How wide is the band gap in PbGa₄S₇? It's 3.08 eV.

E_g(Pb₃P₂S₈) = 2.4 eV.

Potassium lead chloride exhibits a band gap of 4.79 eV.

For CuPbAsS₃, E_g = 1.33 eV.